Measured properties

compound, source, density [g/cm³]
CaAl2Si2O8 (anorthite (low-pressure phase)), measured, 2.8
NbB2, measured, 7
Zr (hex), measured, 6.5
NaI (273 K), measured, 3.7